Experimental results

formula & method & refractive index \\
\hline
SiO (film, at 550 nm, indicative, varies with preparation) & experiment & 2.002 \\
KAlSi3O8 (at 589 nm, microcline (amazonite), greatest principal value) & experiment & 1.53 \\
BeO (at 10600 nm) & experiment & 0.0468 \\
CaO & experiment & 1.82 \\
BaCl2 (monoclinic, anisotropic crystal) & experiment & 1.7361 \\
NaCu2(SO4)2(OH)(H2O) (at 589 nm, natrochalcite) & experiment & 1.655 \\
MgSO4(H2O)7 (at 486.1 nm, epsomite, greatest principal value) & experiment & 1.4657 \\
(NH4)2CrO4 (at 589 nm, least principal value) & experiment & 1.716 \\
Rb2Pt(CN)6 (middle principal value) & experiment & 1.489 \\
(ZrO2)0.9032(Gd2O3)0.0968 & experiment & 2.11 \\
GaSb (F-43m, sphalerite) & experiment & 3.9 \\
SrCrO4 (at 589 nm, least principal value) & experiment & 1.92 \\